Experimental results

| composition | hyperfine field [T], experimental |
|---|---|
| HgCr2Se4 (dilute Cd probe at A-site (Hg site), for Cd, 77 K) | 9.4 |
| Y2Fe14B (16k1 site, for Fe, 298 K) | 28.3 |
| La2Co14B (16k1 site, for Co, in the basal plane, 4.2 K) | 9.9 |
| Fe2CoSi (film, Fe site with 4 magnetic and 4 Si nearest neighbours, epitaxial (111) film 25 nm on Ge, for Fe) | 19.4 |